Values from experiment

Measurements on KF yield a cohesive energy of 186 kcal/mol.

By experiment, one obtains for Li (298 K) a cohesive energy of 36.5 kcal/mol.

Measurements on Ar (solid) yield a cohesive energy of 1.8 kcal/mol.

By experiment, one obtains for Sm (heat of sublimation at 298 K, 298 K) a cohesive energy of 49.3 kcal/mol.

Measurements on Cu (heat of sublimation at room temperature, 298 K) yield a cohesive energy of 81.2 kcal/mol.

Measurements on Mo (heat of atomisation at 298 K, 298 K) yield a cohesive energy of 157.3 kcal/mol.

Measurements on Ho (enthalpy of atomization at 298 K, 298 K) yield a cohesive energy of 71.9 kcal/mol.

Measurements on Mo (Im-3m, bcc, enthalpy of atomization, 298 K) yield a cohesive energy of 157.5 kcal/mol.